Laboratory data

By experiment, one obtains for TlNO3 (298 K) a heat capacity of 100 J/(mol K).
Measurements on NaF (291 K) yield a heat capacity of 45.6 J/(mol K).